Experimental results

MgO (low-temperature limit, elastic) by measurement -> Debye temperature 940 K
Ge (Fd-3m) by measurement -> Debye temperature 380 K
Co (Debye fit near T = 0.3 theta, calorimetric) by measurement -> Debye temperature 440 K
Y3Ga5O12 (garnet) by measurement -> Debye temperature 584 K
Mn (α, low-temperature limit, calorimetric, 0 K) by measurement -> Debye temperature 385 K
GaP by measurement -> Debye temperature 435 K
Nb3Sn (Pm-3n, A15, from data above Tc) by measurement -> Debye temperature 270 K
Gd (α, at 0 K, elastic) by measurement -> Debye temperature 182 K